Values from experiment

- Ge13Lu3Ru4 (cP40 (Pr3Rh2Sn13)): superconducting temperature (experimental) 2.3 K
- YBa2Cu3O6.6: superconducting temperature (experimental) 56 K
- Nb3Ge (film, A15, onset, sputtered film, nominal composition): superconducting temperature (experimental) 22.3 K
- Ga3Lu (Pm-3m, AuCu3 type): superconducting temperature (experimental) 2.3 K
- Mo27Re25Ru34Pd5Pt9 (P63/mmc, hcp): superconducting temperature (experimental) 4.91 K
- Bi2Sr2CaCu2O8 (onset): superconducting temperature (experimental) 95 K
- FeSe (zero field, specific heat jump): superconducting temperature (experimental) 8.8 K
- YBa2Cu3O7 (approximate value): superconducting temperature (experimental) 93 K
- DyBa2Cu3O7 (orthorhombic, oxygen content 7-x): superconducting temperature (experimental) 91.8 K
- NbC (Fm-3m, B1 (NaCl type), 2% nonmetal vacancies): superconducting temperature (experimental) 11.1 K
- La1.78Sr0.22CuO4 (overdoped): superconducting temperature (experimental) 27 K
- HoBa2Cu3O7: superconducting temperature (experimental) 93 K
- Tl2Ba2Ca2Cu3O10 (ceramic, 2223, as-sintered in oxygen, nominal Tl1.7Ba2Ca2.3Cu3Oz, zero resistance): superconducting temperature (experimental) 118 K
- Mo3C2 (complex hexagonal, transition midpoint): superconducting temperature (experimental) 8 K
- YBa2Cu3O7 (Y-123, optimally doped, oxygen content 7-delta): superconducting temperature (experimental) 93 K
- CeCoIn5 (at atmospheric pressure): superconducting temperature (experimental) 2.24 K
- Ag7O8HF2 (cubic): superconducting temperature (experimental) 1.4 K
- SnMo6Se8 (Chevrel phase): superconducting temperature (experimental) 6.5 K
- Ho0.75Ti0.25Ba2Cu3O7 (ceramic, onset, transition extends to 85 K; nominal composition): superconducting temperature (experimental) 92 K
- La1.85Sr0.15CuO4 (approximate composition and temperature): superconducting temperature (experimental) 35 K
- YBa2Cu3O6.99 (mean-field Tc from specific-heat jump): superconducting temperature (experimental) 89.2 K
- Mo3Os (Pm-3n, A15, highest reported, composition may deviate from 3:1): superconducting temperature (experimental) 12.7 K
- ZrNCl0.7 (β(SmSI) type): superconducting temperature (experimental) 14 K
- Sn (tetragonal): superconducting temperature (experimental) 3.72 K
- Hg0.5Pb0.5Ba2Ca2Cu3O8 (tetragonal): superconducting temperature (experimental) 103 K
- YBa2Cu3O7 (film, orthorhombic perovskite, zero resistance, c-axis oriented film on SrTiO3): superconducting temperature (experimental) 90 K
- La0.55Lu0.45 (hexagonal): superconducting temperature (experimental) 2.2 K
- Hg (β): superconducting temperature (experimental) 4.017 K
- V3Si (Pm-3n, Cr3Si type, almost exactly stoichiometric): superconducting temperature (experimental) 17 K
- MoN0.45 (film, cubic, onset, on fused silica, grown at 60 mTorr): superconducting temperature (experimental) 5.8 K
- OsW: superconducting temperature (experimental) 4.4 K
- MoAs2: superconducting temperature (experimental) 0.41 K